By experiment, one obtains for PrGa2 (hexagonal, to incommensurate modulated phase) a Néel temperature of 7.3 K. Measurements on U(Co0.875Ni0.125)2Ge2 (I4/mmm, ThCr2Si2 type) yield a Néel temperature of 46 K. By experiment, one obtains for LuCrO3 a Néel temperature of 112 K. Measurements on MnO yield a Néel temperature of 122 K. By experiment, one obtains for CeCuNiGe2 (modulated magnetic structure) a Néel temperature of 4 K. Measurements on NaFeO2 (Pna21, β) yield a Néel temperature of 723 K. By experiment, one obtains for FeF2 a Néel temperature of 78.5 K. By experiment, one obtains for Fe1.5Ni0.5SiS4 (Pnma, olivine) a Néel temperature of 155 K. Measurements on FeF3 (rhombohedral (r-FeF3)) yield a Néel temperature of 362 K. By experiment, one obtains for FeOOH (Pnma, goethite (α)) a Néel temperature of 390 K. Measurements on YVO3 (distorted perovskite, V sublattice, onset of weak ferromagnetism) yield a Néel temperature of 110 K. Measurements on Cu2MnGeS4 (approximate) yield a Néel temperature of 10 K.